When CdF2 (Fm-3m, CaF2 type, 298 K) is measured, the standard entropy is 20 cal/(mol K). Researchers measured MgSiO3 (enstatite, 298 K) and found that its standard entropy is 16.2 cal/(mol K). Researchers measured CeO2 and found that its standard entropy is 15.8 cal/(mol K). When PbO (red, 298 K) is measured, the standard entropy is 15.62 cal/(mol K).